{"formula": "Li2B4O7 (tetragonal)", "source": "experimental", "elastic constant C33 [GPa]": 55}
{"formula": "SiO2 (β-SiO2 (hexagonal), 873 K)", "source": "experimental", "elastic constant C33 [GPa]": 110}
{"formula": "BaSO4 (baryte)", "source": "experimental", "elastic constant C33 [GPa]": 107}
{"formula": "Al2O3 (R-3c, α (sapphire))", "source": "experimental", "elastic constant C33 [GPa]": 499}
{"formula": "NaAlSi3O8 (low albite, x2 parallel to b, x1 perpendicular to b and c)", "source": "experimental", "elastic constant C33 [GPa]": 180}
{"formula": "H2O (ice, adiabatic, artificial ice, corrected to -16 C, 257 K)", "source": "experimental", "elastic constant C33 [GPa]": 14}